Reported measurements

[experimental] TcF6: melting point = 37.4 °C
[experimental] BiBO3 (congruent): melting point = 685 °C
[experimental] Na2B4O7(H2O)10: melting point = 68 °C
[experimental] ScB12 (congruent): melting point = 2040 °C
[experimental] Mg12Ce (I4/mmm, tetragonal): melting point = 616 °C
[experimental] MgSiO3 (pyroxene, incongruent): melting point = 1590 °C
[experimental] AlI3: melting point = 185 °C
[experimental] AgGaTe2 (I-42d, chalcopyrite): melting point = 705 °C
[experimental] ErGa (congruent): melting point = 1340 °C
[experimental] Ba4Ti13O30 (incongruent): melting point = 1365 °C
[experimental] VF3: melting point = 1395 °C
[experimental] P (white form, inferred from melting point): melting point = 44.2 °C
[experimental] Tl: melting point = 301 °C
[experimental] CaB6 (Pm-3m, CaB6 type): melting point = 2100 °C
[experimental] GaMg (incongruent): melting point = 375 °C
[experimental] SO3: melting point = 16.8 °C
[experimental] SrCdSnSe4 (orthorhombic, congruent): melting point = 790 °C
[experimental] Y3Fe5O12 (garnet, in air, incongruent): melting point = 1555 °C
[experimental] ScI3: melting point = 920 °C
[experimental] CuGaSe2: melting point = 1040 °C
[experimental] Na2Ca2Si3O9: melting point = 1284 °C
[experimental] Rb3V2Cl9: melting point = 688 °C
[experimental] SiB6: melting point = 1900 °C
[experimental] SiO2 (α-cristobalite (high-temperature)): melting point = 1713 °C